Task: give the experimental result for Fe (bcc).
Answer: Young's modulus 207 GPa